Reported measurements

- SiO2 (quartz, at 1 THz, in the basal plane): static permittivity (experimental) 4.45
- SrO (Fm-3m, cubic): static permittivity (experimental) 13.3
- Li2Mg2(WO4)3 (ceramic, microwave frequency): static permittivity (experimental) 8.2
- SnO2 (in the basal plane): static permittivity (experimental) 14.2